Laboratory data

Experiment gives Ca3(VO4)2 a ferroelectric Curie temperature of 1380 K.
Experiment gives LiNbO3 (R3c) a ferroelectric Curie temperature of 1410 K.
Experiments find that La2Ti2O7 (transition to paraelectric Cmcm phase) has a ferroelectric Curie temperature of 1770 K.
Experiments find that Bi0.75Ba0.25Fe0.75Zr0.025Ti0.225O3 (ceramic) has a ferroelectric Curie temperature of 729 K.